Values from experiment

Experiments find that Al (2p3/2, for Al) has a core-level binding energy of 72.8 eV.
Experiment gives K2Ni(CN)4 (3s, for Ni) a core-level binding energy of 113 eV.
Experiments find that WO2 (W 4f7/2, for W) has a core-level binding energy of 32.7 eV.
Experiment gives RbF (3p1/2, for Rb) a core-level binding energy of 247.8 eV.
Experiment gives Ir (4p3/2, for Ir) a core-level binding energy of 495 eV.
Experiments find that Cu (2s, for Cu) has a core-level binding energy of 1098.6 eV.
Experiments find that SiC (Si-C component of Si core-level spectrum, n-type wafer after Ni mask stripping, for Si) has a core-level binding energy of 100.3 eV.
Experiment gives YBa2Cu3O7 (O 1s, oxygen monomer signal, for O) a core-level binding energy of 528.7 eV.
Experiment gives Fe2O3 (2p3/2, referenced to adventitious C 1s at 284.9 eV, for Fe) a core-level binding energy of 710.8 eV.
Experiments find that NaCl (2p, relative to vacuum level, for Cl) has a core-level binding energy of 204.2 eV.
Experiment gives Li2CO3 (C 1s, for C) a core-level binding energy of 290 eV.
Experiments find that NiO (Ni 2p3/2, for Ni) has a core-level binding energy of 854.2 eV.
Experiment gives Ca12Al14O33 (amorphous, 2s, C12A7 glass, for Al) a core-level binding energy of 118.8 eV.
Experiments find that Cu0.1Pd0.9 (3p1/2, for Pd) has a core-level binding energy of 559.8 eV.
Experiment gives VO2 (O 1s, for O) a core-level binding energy of 529.9 eV.
Experiments find that Ag (3d3/2, for Ag) has a core-level binding energy of 374.3 eV.